Reported measurements

compound	formation enthalpy (experimental) [kJ/mol]
Bi2O3 (P21/c, α, 298 K)	-573.9
CuFeS2 (tetragonal, 298 K)	-190.4
AlCl3 (298 K)	-697.4
AlCl3 (298 K)	-706
NaCN (298 K)	-87.5
Hg2Br2 (298 K)	-206.9
CsF (298 K)	-553
NiCO3	-664
Co3S4 (cubic, 298 K)	-359
In2Te3	-191.7
Be3N2	-560
LiOH	-479